[measured] Ba (isothermal): bulk modulus = 10.5 GPa